Experimental results

Q: What unit cell has been measured for SrSi2 (P4332, SrSi2 type)?
A: a = 6.54 Å.

Q: What unit cell has been measured for CsTm(SO4)2 (monoclinic, B2 setting, unique axis c)?
A: a = 9.377 Å, b = 7.703 Å, c = 5.287 Å.

Q: What unit cell has been measured for CaGe (CrB type (Bf))?
A: a = 4.575 Å, b = 10.845 Å, c = 4.001 Å.

Task: give the experimental result for Bi2K (Fd-3m, C15 (Cu2Mg type)).
Answer: unit cell a = 9.5 Å